By experiment, one obtains for Ni30Au70 (4d5/2, for Au) a core-level binding energy of 334.8 eV. By experiment, one obtains for TiO2 (film, 2p, raw data, surface oxide on as-deposited Ti-Al-N film, for Ti) a core-level binding energy of 458.8 eV. By experiment, one obtains for LiF (2s, relative to valence band top, for F) a core-level binding energy of 23.7 eV. Measurements on Pd (3s, for Pd) yield a core-level binding energy of 670 eV. By experiment, one obtains for Sn (3d3/2, for Sn) a core-level binding energy of 493.1 eV. By experiment, one obtains for InP (4d, relative to valence-band maximum, for In) a core-level binding energy of 17.41 eV. Measurements on Pb0.98Ga0.02Te (4f5/2, for Pb) yield a core-level binding energy of 142.2 eV. By experiment, one obtains for Cu2ZnSnS4 (2p1/2, for S) a core-level binding energy of 162.8 eV. By experiment, one obtains for S (2s, for S) a core-level binding energy of 229 eV. By experiment, one obtains for As4S4 (2p3/2, for As) a core-level binding energy of 1325.1 eV. Measurements on Y3Al5O12 (Ia-3d, garnet, Al 2p, tetrahedral Al site, for Al) yield a core-level binding energy of 73.5 eV. By experiment, one obtains for TiAl (Al 2p or 2p3/2 (not specified), metallic component, oxidised at 673-873 K, for Al) a core-level binding energy of 71.7 eV.